Mg (P63/mmc, hcp, standard enthalpy of atomization, 298 K) | experimental | cohesive energy 146 kJ/mol
S (monoclinic, atomization enthalpy at 298 K, 298 K) | experimental | cohesive energy 278.5 kJ/mol
Dy (hcp, atomization enthalpy at 298.15 K, not 0 K, 298.15 K) | experimental | cohesive energy 290 kJ/mol
La (atomisation enthalpy at 298 K, from standard state, 298 K) | experimental | cohesive energy 431 kJ/mol
Ir (0 K) | experimental | cohesive energy 664.3 kJ/mol
Pd (ccp, atomization enthalpy at 298.15 K, not 0 K, 298.15 K) | experimental | cohesive energy 380.7 kJ/mol
Be (enthalpy of atomisation at 298 K, from standard state, 298 K) | experimental | cohesive energy 324.3 kJ/mol
W (enthalpy of atomisation at 298 K, 298 K) | experimental | cohesive energy 837 kJ/mol
Zr (sublimation enthalpy to monatomic gas at 298 K, 298 K) | experimental | cohesive energy 608.8 kJ/mol
Sr (atomisation enthalpy at 298 K, 298 K) | experimental | cohesive energy 163.6 kJ/mol
Li (Im-3m, bcc) | experimental | cohesive energy 159.1 kJ/mol
Cs (enthalpy of atomisation at 298 K, 298 K) | experimental | cohesive energy 76.5 kJ/mol
Tb (heat of atomisation) | experimental | cohesive energy 389 kJ/mol
Ir (standard sublimation enthalpy, 298 K) | experimental | cohesive energy 669 kJ/mol
Ga (atomisation enthalpy at 25 C, 298 K) | experimental | cohesive energy 272 kJ/mol
Ge (atomization enthalpy at 298 K, 298 K) | experimental | cohesive energy 377 kJ/mol
Yb (enthalpy of sublimation) | experimental | cohesive energy 152.1 kJ/mol
Ir | experimental | cohesive energy 670 kJ/mol
Fe (atomization enthalpy at 25 C, 298 K) | experimental | cohesive energy 416.3 kJ/mol
Pt (heat of sublimation at 25 C, 298 K) | experimental | cohesive energy 545 kJ/mol
B (enthalpy of atomisation at 298.15 K, 298 K) | experimental | cohesive energy 562.7 kJ/mol
Mg (standard enthalpy of atomization at 25 C, most stable form, 298 K) | experimental | cohesive energy 150.2 kJ/mol
Dy (standard enthalpy of atomisation) | experimental | cohesive energy 298 kJ/mol
Ni (enthalpy of atomisation at 298 K, 298 K) | experimental | cohesive energy 429.6 kJ/mol